{"formula": "Ga2O3 (β)", "source": "experimental", "electronic permittivity": 3.6}
{"formula": "SbSI (along c, 295 K)", "source": "experimental", "electronic permittivity": 10}
{"formula": "La2S3 (I-43d, γ, Th3P4-defect structure)", "source": "experimental", "electronic permittivity": 7}
{"formula": "NaCl", "source": "experimental", "electronic permittivity": 2.4}
{"formula": "SnTe (8e+20 carriers per cm³, p-type)", "source": "experimental", "electronic permittivity": 40}